| composition | bond length [Å], lab-measured |
|---|---|
| Zr (Im-3m, β, bcc, for Zr-Zr) | 3.13 |
| (NH4)2Ce(NO3)6 (to O(1') of one bidentate nitrate, for Ce-O) | 2.512 |
| Fe80B10Ge10 (amorphous, for Ge-Fe, 298 K) | 2.4 |
| Rb2Pd(CN)4(H2O) (Pnna, C(1) site, for Pd-C) | 1.97 |